Consider Hg2Cl2, which has a band gap of 3.5 eV.

Hg has no band gap: it is a metal.

The conduction band of Cs2HgSn3Se8 lies approximately 1.96 eV above its valence band.

How wide is the band gap in Hg0.8Cd0.2Te? It's 0.17 eV.